{"formula": "TbFeO3 (orthorhombic, canted)", "source": "experimental", "magnetic order": "antiferromagnetic"}
{"formula": "Ba2FeReO6 (perovskite)", "source": "experimental", "magnetic order": "ferrimagnetic"}
{"formula": "Ni (amorphous)", "source": "experimental", "magnetic order": "ferromagnetic"}
{"formula": "EuFe1.8Ni0.2As2 (Eu sublattice, Fe nonmagnetic, 4.2 K)", "source": "experimental", "magnetic order": "ferromagnetic"}
{"formula": "V2O3 (monoclinic, low-temperature insulating phase)", "source": "experimental", "magnetic order": "antiferromagnetic"}
{"formula": "CeCo2P2", "source": "experimental", "magnetic order": "antiferromagnetic"}
{"formula": "Gd3Fe5O12 (amorphous)", "source": "experimental", "magnetic order": "antiferromagnetic"}
{"formula": "VCl3 (R-3c, trigonal)", "source": "experimental", "magnetic order": "antiferromagnetic"}
{"formula": "In0.93Mn0.07As (p-type)", "source": "experimental", "magnetic order": "ferromagnetic"}
{"formula": "Gd0.4Y0.6 (spiral)", "source": "experimental", "magnetic order": "antiferromagnetic"}
{"formula": "Mn2O3 (α, cubic)", "source": "experimental", "magnetic order": "antiferromagnetic"}
{"formula": "KCuF3 (tetragonally distorted perovskite, ferromagnetic planes coupled antiferromagnetically along c)", "source": "experimental", "magnetic order": "antiferromagnetic"}
{"formula": "Fe0.72Pt0.28 (strong itinerant)", "source": "experimental", "magnetic order": "ferromagnetic"}
{"formula": "LaTiO3 (Pnma, orthorhombic, G-type spin order)", "source": "experimental", "magnetic order": "antiferromagnetic"}
{"formula": "MnO (rocksalt)", "source": "experimental", "magnetic order": "antiferromagnetic"}
{"formula": "Gd4Sb3 (anti-Th3P4 type (anti D7_3))", "source": "experimental", "magnetic order": "ferromagnetic"}